Values from experiment

By experiment, one obtains for C (Fd-3m, diamond) a bulk modulus of 435 GPa.

By experiment, one obtains for TeO2 (tetragonal, adiabatic, Hill average from single-crystal constants, 298 K) a bulk modulus of 47.35 GPa.